Experimental results

| compound | second-harmonic coefficient [pm/V], lab-measured |
|---|---|
| LiGaS2 (d31, for mid-IR use) | 5.7 |
| Ca4GdO(BO3)3 (at 1064.2 nm, d31) | 0.2 |
| ZnTe (at 1058 nm, cubic, class -43m, d36) | 90 |
| K2H(IO3)2Cl (at 1064 nm, d31, relative to LiIO3 d33) | 0.049 |
| BiB3O6 (d26) | 2.8 |
| Se (at 10600 nm, trigonal (point group 32), d11) | 97 |
| BaMgF4 (d31) | 0.022 |
| BiB3O6 (at 1079.5 nm, d14) | 2.4 |
| BaAlBO3F2 (P-62c, d22, from ratio to KDP d36) | 1.2 |
| MgBaF4 (at 1064 nm, d24, relative to d36 of KDP) | 0.024 |
| GaP (at 1058 nm, d14) | 72 |
| RbTiOAsO4 (d33) | 16 |
| LiIO3 (at 1319 nm, d31) | 3.9 |